Q: What density has been measured for CuInS2 (roquesite, calculated from cell)?
A: 4.78 g/cm³.

Q: What density has been measured for FeAl (ordered body centered cubic)?
A: 5.56 g/cm³.

Q: What density has been measured for Mg2B2O5(H2O) (ascharite)?
A: 2.7 g/cm³.

Q: What density has been measured for Fe2SiO4 (Pnma, olivine)?
A: 4.402 g/cm³.

Task: give the experimental result for NH4N(NO2)2 (solid, 293 K).
Answer: density 1.812 g/cm³

Task: give the experimental result for ZnS.
Answer: density 4.1 g/cm³

Q: What density has been measured for Ru(NH3)6Cl3 (C2/m)?
A: 1.86 g/cm³.

Q: What density has been measured for B2O3 (amorphous)?
A: 1.8 g/cm³.

Task: give the experimental result for BaTiO3 (powder, X-ray density, calcined at 900 C).
Answer: density 5.9873 g/cm³

Q: What density has been measured for Ni(BrO3)2(H2O)6?
A: 2.6 g/cm³.

Q: What density has been measured for RbAg4I5?
A: 5.384 g/cm³.

Q: What density has been measured for H2Se (103 K)?
A: 2.456 g/cm³.

Task: give the experimental result for Eu2O3 (Ia-3, bixbyite).
Answer: density 7.3 g/cm³

Task: give the experimental result for NH4VBP2O8(OH) (monoclinic, calculated from X-ray cell).
Answer: density 2.579 g/cm³

Task: give the experimental result for XeF2 (tetragonal, 298 K).
Answer: density 4.32 g/cm³

Task: give the experimental result for Ag4SSe (aguilarite).
Answer: density 7.6 g/cm³

Task: give the experimental result for Sr3AlSb3 (theoretical density from unit cell).
Answer: density 4.58 g/cm³

Q: What density has been measured for CaSiO3 (wollastonite (triclinic))?
A: 2.97 g/cm³.

Q: What density has been measured for ZnAl2O4 (gahnite)?
A: 4.6 g/cm³.

Task: give the experimental result for Pb3Sb8S15 (C2/c, fülöppite, measured specific gravity).
Answer: density 5.22 g/cm³

Q: What density has been measured for Na2Nb4O11 (C2/c, directly measured density)?
A: 4.75 g/cm³.

Task: give the experimental result for B (tetragonal T-50).
Answer: density 2.31 g/cm³

Q: What density has been measured for Al18B4O33 (orthorhombic, whisker)?
A: 2.9 g/cm³.

Q: What density has been measured for Zr2Be17 (hexagonal)?
A: 3.08 g/cm³.

Q: What density has been measured for PbS (galena, natural crystals, about 0.1% Bi and minor Zn, Fe, 292 K)?
A: 7.42 g/cm³.

Task: give the experimental result for Fe (approximate value).
Answer: density 7.8 g/cm³

Task: give the experimental result for MnCO3 (R-3c, rhodochrosite, given as specific gravity).
Answer: density 3.7 g/cm³

Q: What density has been measured for Ti (α, hexagonal)?
A: 4.506 g/cm³.

Task: give the experimental result for TlSr2I5 (approximate, Eu-doped).
Answer: density 5.3 g/cm³

Q: What density has been measured for Nb (initial density of shock-test sample)?
A: 8.586 g/cm³.

Q: What density has been measured for NiFe2O4 (Fd-3m, spinel)?
A: 5.313 g/cm³.

Task: give the experimental result for CaAl2Si2O8 (P-1, anorthite).
Answer: density 2.8 g/cm³